Reported measurements

| formula | optical gap [eV], experimental |
|---|---|
| SnS (film, orthorhombic, direct allowed Tauc fit, source temperature 600 C, optical absorption) | 1.23 |
| ZnSiP2 (80 K) | 2.27 |
| SnO2 (film, direct allowed, 96.5 nm thick on quartz, UV-VIS transmission Tauc plot) | 3.38 |
| AgBr (table mostly from optical gaps) | 2.8 |
| Ge2Sb2Te5 (crystalline phase, approximate value, optical measurements) | 0.5 |
| C (amorphous, film, a-C, sputtered at 10 W, reflectance and transmittance) | 0.68 |
| Bi2Te2.76Se0.24 (film, 7.3e+19 carriers per cm³, n-type, absorption edge not corrected for Burstein-Moss shift, FTIR transmission, 298 K) | 0.19 |
| SnO2 (film, direct-transition plot, RF sputtered, Ar:O2 flow 4:6, Tauc plot) | 3.8 |
| MoSe2 (film, optical absorption) | 1.41 |
| CdS (film, cubic, annealed at 150 C, 150 nm thick, 298 K) | 2.38 |
| ZnO (P63mc, powder, wurtzite, diffuse reflectance UV-visible) | 3.33 |
| Ga2O3 (amorphous, film, undoped, printed from liquid metal, Tauc plot) | 4.95 |
| Bi0.18Ca0.82MnO3 (approximate charge gap 2Delta, charge-ordered state below Neel temperature, infrared optical conductivity) | 0.4 |
| B0.16C0.23H0.61 (amorphous, film, anode-mounted plasma-deposited a-B:C:H, optical absorption) | 3.6 |
| CdTe (film, approximate, electrodeposited film, absorption) | 1.5 |
| TeO2 (amorphous, UV optical absorption) | 3.79 |